Experimental results

Zn (for Sn, in the basal plane, 571 to 673 K) by measurement -> activation energy of diffusion 77 kJ/mol
Cu (for Pd, 1080 to 1328 K) by measurement -> activation energy of diffusion 228 kJ/mol
Au (self-diffusion, for Au) by measurement -> activation energy of diffusion 176 kJ/mol
Fe0.9523Ni0.0477 (polycrystal, for Ni, 1193 to 1513 K) by measurement -> activation energy of diffusion 241.2 kJ/mol
Nb (polycrystal, for Co, 1580 to 1920 K) by measurement -> activation energy of diffusion 274.7 kJ/mol
MgO (high-temperature regime, chemically polished, for O) by measurement -> activation energy of diffusion 536 kJ/mol
Fe0.547Ni0.453 (polycrystal, for Ni, 1258 to 1578 K) by measurement -> activation energy of diffusion 303.4 kJ/mol
Ge (dilute, below 1200 K, for Li) by measurement -> activation energy of diffusion 49.4 kJ/mol
In2O3 (C-type, vacancy mechanism, for O) by measurement -> activation energy of diffusion 190 kJ/mol
Fe (Im-3m, α, for Fe) by measurement -> activation energy of diffusion 239 kJ/mol
Ag0.985Ge0.015 (polycrystal, for Ag, 973 to 1123 K) by measurement -> activation energy of diffusion 184.2 kJ/mol
MgAl2O4 (spinel, for O) by measurement -> activation energy of diffusion 404 kJ/mol
Cu0.9892Ni0.0108 (polycrystal, for Ni, 1053 to 1310 K) by measurement -> activation energy of diffusion 233.1 kJ/mol
Th (polycrystal, α, for Th, 963 to 1183 K) by measurement -> activation energy of diffusion 299.8 kJ/mol
Hf (Im-3m, β (bcc), for C) by measurement -> activation energy of diffusion 211 kJ/mol
Fe (Fm-3m, γ, fcc, for Co) by measurement -> activation energy of diffusion 305.2 kJ/mol
Mg2SiO4 (olivine, Co-Mg interdiffusion, extrapolated to pure Mg2SiO4, in air, for Co, along c, 1423 to 1573 K) by measurement -> activation energy of diffusion 196 kJ/mol
KAlSi3O8 (sanidine, 4He, natural sample, for He) by measurement -> activation energy of diffusion 94 kJ/mol
MgO (approximate value, for O) by measurement -> activation energy of diffusion 370 kJ/mol
Cu (regression of all experimental data, for H) by measurement -> activation energy of diffusion 42 kJ/mol
V (Im-3m, bcc, for V) by measurement -> activation energy of diffusion 309.2 kJ/mol
Ti (α, for Fe, along c, 877 to 1136 K) by measurement -> activation energy of diffusion 144.2 kJ/mol